Values from experiment

Measurements on ZrO2 (eightfold-coordinated Zr, for Zr-O) yield a bond length of 2.2 Å. By experiment, one obtains for Fe2SiO4 (olivine, shortest, M(2)-O(3), for Fe-O) a bond length of 2.1 Å. Measurements on Li0.02K0.539Na0.441NbO3 (Amm2, ceramic, orthorhombic perovskite, shortest of three Nb-O distances; 0.5 wt% ZnO added, for Nb-O) yield a bond length of 1.8 Å. Measurements on Na24In5O15 (I-43m, for In-O) yield a bond length of 2 Å. Measurements on YBa2Cu3O7 (orthorhombic, Cu(1)-O(1), for Cu-O, along c) yield a bond length of 1.8 Å. By experiment, one obtains for CaC2 (for C-C) a bond length of 1.2 Å. Measurements on (NH4)2Fe(SO4)2(H2O)6 (P21/c, Tutton salt, shortest of three metal-water distances (M-O9), for Fe-O) yield a bond length of 2.1 Å. Measurements on Ca6(Si2O7)(SiO4)(OH)2 (P-1, cement phase Y, triclinic, shortest, error about 0.05 A, for Si-O) yield a bond length of 1.6 Å. By experiment, one obtains for CsCoCl3 (for Co-Cl, 298 K) a bond length of 2.4 Å. By experiment, one obtains for CaAl4O7 (C2/c, shortest, Al(2) site, for Al-O) a bond length of 1.7 Å. Measurements on BaMgSi (P4/nmm, anti-PbFCl type, for Mg-Si) yield a bond length of 2.8 Å. By experiment, one obtains for K2Si4O9 (wadeite-type, tetrahedral Si(1)-O(2)', for Si-O) a bond length of 1.7 Å.